Laboratory data

Researchers measured TiO2 (I41/amd, powder, anatase, undoped, from absorption edge, diffuse reflectance UV/Vis) and found that its optical gap is 3.2 eV.
When AgBiS2 (film, direct allowed transition, nanocrystalline as-deposited film, photoconductivity spectral response) is measured, the optical gap is 1.18 eV.
When CH (amorphous, film, diamondlike carbon, a-C:H, H/C 1.0, single ion beam CH4) is measured, the optical gap is 0.38 eV.
When Ge0.07Ga0.93N (film, n-type, sputtered at 400 °C, nominal composition) is measured, the optical gap is 3.02 eV.
When (Ta2O5)0.85(TiO2)0.15 (amorphous, film, sputtered at 303 K substrate temperature, optical transmittance) is measured, the optical gap is 4.45 eV.
Researchers measured ZnO (film, direct, Al-doped (about 2% Al2O3), sputtered in pure Ar, Tauc plot) and found that its optical gap is 3.23 eV.
Researchers measured Ga2S3 (α, monoclinic) and found that its optical gap is 3.44 eV.
When BiSeBr (light polarised E perpendicular to c) is measured, the optical gap is 1.54 eV.